Reported measurements

## ZnSiAs2 (I-42d, slope of the direct gap, not the pseudodirect gap, birefringence vs wavelength, 77 to 300 K)
Lab-measured results
temperature slope of the gap: -0.35 meV/K

## AlP
Lab-measured results
temperature slope of the gap: -0.35 meV/K